## ZnGa2Se4 (tetragonal, calculated from measured lattice constants)
Lab-measured results
density: 5.215 g/cm³

## Ag2BaSnS4 (orthorhombic, directly measured density)
Lab-measured results
density: 4.994 g/cm³

## NaAl11O17 (β-Al2O3, hexagonal, 293 K)
Lab-measured results
density: 3.31 g/cm³

## MgAl2O4 (Fd-3m, spinel, natural gem, average specific gravity)
Lab-measured results
density: 3.6 g/cm³

## K3PO4 (rhombic, specific gravity)
Lab-measured results
density: 2.564 g/cm³

## Mo3B2 (tetragonal)
Lab-measured results
density: 9 g/cm³

## Pd3HgTe3 (temagamite, specific gravity)
Lab-measured results
density: 9.5 g/cm³

## (NH4)3HP2O7 (P21/c)
Lab-measured results
density: 1.73 g/cm³